Q: What magnetic order has been measured for LaSr3Co2O8 (K2NiF4 type, semiconducting)?
A: ferromagnetic.

Task: give the experimental result for ErAl3 (Pm-3m, β).
Answer: magnetic order antiferromagnetic

Task: give the experimental result for ZnCr2Se4 (Fd-3m, spinel, helical (screw) spin structure).
Answer: magnetic order antiferromagnetic

Q: What magnetic order has been measured for FePt3 (Pm-3m)?
A: antiferromagnetic.

Q: What magnetic order has been measured for YMn2O5?
A: antiferromagnetic.

Task: give the experimental result for CuMnAs (orthorhombic).
Answer: magnetic order antiferromagnetic

Q: What magnetic order has been measured for FeSO4 (Cmcm, powder, orthorhombic Cmcm)?
A: antiferromagnetic.

Task: give the experimental result for Mn (complex structure).
Answer: magnetic order antiferromagnetic

Q: What magnetic order has been measured for Pr0.65Sr0.33Ca0.02MnO3 (Pnma, polycrystal, orthorhombic perovskite)?
A: ferromagnetic.

Q: What magnetic order has been measured for YBa2Cu3O6 (Cu moments in the planes)?
A: antiferromagnetic.

Task: give the experimental result for FePS3.
Answer: magnetic order antiferromagnetic

Task: give the experimental result for Co (cubic).
Answer: magnetic order ferromagnetic

Q: What magnetic order has been measured for Gd2Mo2O7 (pyrochlore, near oxygen stoichiometry)?
A: ferromagnetic.

Q: What magnetic order has been measured for Cs2CuCl4 (tetragonal, ferromagnetic planes, weak antiferromagnetic interlayer coupling)?
A: antiferromagnetic.

Q: What magnetic order has been measured for V7O13?
A: antiferromagnetic.

Q: What magnetic order has been measured for GdCoSi2 (Cmcm, CeNiSi2 type)?
A: antiferromagnetic.